Laboratory data

- Ca (α, 293 K): resistivity (experimental) 3.36 μΩ cm
- Mn0.05Ti0.95O (Fm-3m, ceramic, NaCl type, conductivity, metallic, 1000 K): resistivity (experimental) 444.4 μΩ cm